- ZnS (F-43m, zincblende, Cu-doped, unilluminated, radio frequency): static permittivity (lab-measured) 8.07
- C60 (film, fcc): static permittivity (lab-measured) 4.4
- BaTiO3 (tetragonal, point group 4mm, along c, 303 K): static permittivity (lab-measured) 106
- KTa0.6Nb0.4O3 (film, at 30 GHz, 300 nm film on LaAlO3): static permittivity (lab-measured) 1182
- BeO (ceramic, at 1 MHz, ceramic of 2.80 g/cm3): static permittivity (lab-measured) 6.5
- CaCO3 (component eps11, at 94 GHz, 298 K): static permittivity (lab-measured) 8.67
- P (yellow phosphorus, 293 K): static permittivity (lab-measured) 4.1
- Ca3Al2Si3O12 (grossular, 298 K): static permittivity (lab-measured) 8.53
- LiNbO3 (R3c, clamped, along a): static permittivity (lab-measured) 44
- SiO2 (quartz, at 10 MHz, along c, 290 to 295 K): static permittivity (lab-measured) 4.27
- La4Mg3W3O18 (ceramic, A-site-deficient perovskite, orthorhombic, at microwave frequency): static permittivity (lab-measured) 24
- Ca0.2Sr0.8Ti0.2Mg0.2667Nb0.5333O3 (ceramic, microwave frequency): static permittivity (lab-measured) 45